{"formula": "NaCl (Fm-3m, rocksalt, isothermal, from compiled elastic constants, 298 K)", "source": "measured", "bulk modulus [GPa]": 23.71}
{"formula": "Co2SiO4 (olivine)", "source": "measured", "bulk modulus [GPa]": 150.2}
{"formula": "ZrC (polycrystal, 298 K)", "source": "measured", "bulk modulus [GPa]": 195}
{"formula": "Al2O3 (ceramic, density 3.90 g/cm3, 298 K)", "source": "measured", "bulk modulus [GPa]": 242.41}
{"formula": "FeH (298 K)", "source": "measured", "bulk modulus [GPa]": 121}
{"formula": "Ta", "source": "measured", "bulk modulus [GPa]": 194.2}
{"formula": "Li (298 K)", "source": "measured", "bulk modulus [GPa]": 11}
{"formula": "Al2O3 (R-3c, corundum)", "source": "measured", "bulk modulus [GPa]": 251}